[experimental] Cu (polycrystal, 99.9% plus commercial purity, annealed, 273 to 373 K): heat capacity = 24.5 J/(mol K)
[experimental] Cd (hexagonal, 298 K): heat capacity = 26.02 J/(mol K)
[experimental] NiF2 (298 K): heat capacity = 64.181 J/(mol K)
[experimental] Fe (293 K): heat capacity = 25.8 J/(mol K)
[experimental] Ag (298 K): heat capacity = 25.52 J/(mol K)
[experimental] SiC (CVD material, 298 K): heat capacity = 29.4 J/(mol K)
[experimental] Mg2SiO4 (forsterite, approximate, 300 K): heat capacity = 120 J/(mol K)
[experimental] Sn (at STP): heat capacity = 26.8 J/(mol K)